As measured, Cr3C2 (Cr3C2 type) is found to have a unit cell of a = 2.82 Å, b = 5.53 Å, c = 11.47 Å.

Dy2.293Pb0.56S4 (cubic) was studied experimentally, and its unit cell equals a = 8.425 Å.

ZnO (unstrained) was studied experimentally, and its unit cell equals a = 3.25 Å.

CaB2O2(OH)4 (vimsite) was studied experimentally, and its unit cell equals a = 10.02 Å, c = 4.44 Å.

Ba(Sc0.5Os0.5)O3 (Fm-3m, (NH4)3FeF6 type ordered perovskite) was studied experimentally, and its unit cell equals a = 8.152 Å.

KMg3(AlSi3O10)F2 (fluorophlogopite 1M, synthetic) was studied experimentally, and its unit cell equals a = 5.31 Å, b = 9.195 Å, c = 10.136 Å.

As measured, LiAlSi2O6(H2O) (bikitaite) is found to have a unit cell of a = 8.613 Å, b = 4.962 Å, c = 7.6 Å.

As measured, Bi2S3 (bismuthinite) is found to have a unit cell of a = 11.15 Å, b = 11.29 Å, c = 3.98 Å.

As measured, GaSe (12R) is found to have a unit cell of a = 3.75 Å, c = 95.64 Å.

Sn3N4 (γ) was studied experimentally, and its unit cell equals a = 9.037 Å.

RbOs2O6 (β-pyrochlore) was studied experimentally, and its unit cell equals a = 10.114 Å.

As measured, TiAl (P4/mmm, L1_0) is found to have a unit cell of c = 4.076 Å.

CsAlSi2O6 (pollucite, cubic) was studied experimentally, and its unit cell equals a = 13.6 Å.

Mo2S3 (monoclinic) was studied experimentally, and its unit cell equals a = 8.634 Å, b = 3.208 Å, c = 6.092 Å.

Bi1.8Pb0.2Sr2Ca2Cu3O10 (ceramic, 2223, nominal composition, oxygen content not determined) was studied experimentally, and its unit cell equals a = 5.413 Å, b = 5.413 Å, c = 37.13 Å.

NpBr3(H2O)6 (monoclinic hexahydrate) was studied experimentally, and its unit cell equals a = 10.041 Å, b = 6.821 Å, c = 8.26 Å.